Si (double donor, +/2+, isolated, ground state 1s(A1), for Se) by measurement -> defect level below the conduction band 593.3 meV
Si (substitutional double donor, neutral state D0 (0/+), for S) by measurement -> defect level below the conduction band 318 meV